- SiC (4H, acceptor, matched to 4.3 um infrared absorption peak, for B): defect level above the valence band (lab-measured) 0.29 eV
- Si (acceptor, dilute limit, for B): defect level above the valence band (lab-measured) 0.045 eV
- GaAs (D+/D2+ level, optical threshold, Zn-doped p-type, for As antisite (EL2), 1.7 K): defect level above the valence band (lab-measured) 0.52 eV
- InSb (acceptor, second level, for Au): defect level above the valence band (lab-measured) 0.066 eV
- C (Fd-3m, diamond, acceptor, approximate, for B): defect level above the valence band (lab-measured) 0.37 eV
- Si (double donor, interstitial Ti, trap H180, apparent activation energy, for Ti): defect level above the valence band (lab-measured) 0.29 eV
- ZnS (single acceptor (0/-), optical value, for Cr): defect level above the valence band (lab-measured) 2.78 eV
- Ge (acceptor, for Au, 5 K): defect level above the valence band (lab-measured) 0.15 eV
- Si (irradiated, boron-doped, for Bi-Cs pair): defect level above the valence band (lab-measured) 0.26 eV
- Ge (donor, D+, for Co): defect level above the valence band (lab-measured) 0.09 eV
- Si (acceptor, defect configuration uncertain, for Cu): defect level above the valence band (lab-measured) 0.2 eV
- Al0.73Ga0.27As (deep acceptor on Ga site, thermal activation energy, hole emission from 5E ground state, alloy-broadened level, for Fe, 270 to 340 K): defect level above the valence band (lab-measured) 0.755 eV
- InP (acceptor, neutral/Co2+, for Co): defect level above the valence band (lab-measured) 0.24 eV
- ZnO (acceptor, for Ag): defect level above the valence band (lab-measured) 0.2 eV
- Ge (double acceptor, second ionisation level, for Ni): defect level above the valence band (lab-measured) 0.44 eV
- Si (acceptor, ion-implanted layer, for B): defect level above the valence band (lab-measured) 0.045 eV